Reported measurements

compound	density (experimental) [g/cm³]
K2Ca(SO4)2(H2O) (P21/m, syngenite, 298 K)	2.5707
BaMn9O16(OH)4 (psilomelane, 298 K)	4.71
AcH2 (Fm-3m, CaF2 type, composition AcH2+x, x not established)	8.35
ZnBr2 (I41/acd)	4.219
KAlSiO4 (P6322, kalsilite, calculated from X-ray cell)	2.62
Fe0.92O (Fm-3m, rock salt, 298 K)	5.681
Be3Mn4(SiO4)3S (helvite)	3.3
Sr (fcc, 298 K)	2.583
CaI2 (298 K)	4
HfB	12.405
Ca2SnS4 (orthorhombic, calculated from X-ray cell)	2.9256
PbCuSO4(OH)2 (P21/m, linarite, specific gravity)	5.3
CaF2 (Fm-3m, fluorite, approximate specific gravity of mineral)	3.18
Gd (printed as specific gravity)	7.898
Yb (293 K)	6.96
NaIO4(H2O)3 (trigonal, 291 K)	3.219
SiO2 (quartz, mean value for mineral)	2.65
BaAl2Si2O8(H2O) (P21, cymrite)	3.413
TiB2 (P6/mmm, AlB2 type (C32), calculated from lattice constants)	4.52
Ba0.4Sr0.6TiO3 (Pm-3m, ceramic, cubic perovskite, X-ray (theoretical) density from measured unit cell volume)	5.501
Al2O3 (fibre, given as relative density)	3.9
Ho (at STP)	8.799
NaBr (Fm-3m, rock salt, X-ray density, 300 K)	3.202
Be3Al2Si6O18 (P6/mcc, beryl, natural emerald (Borbur, Colombia), Cr-bearing)	2.704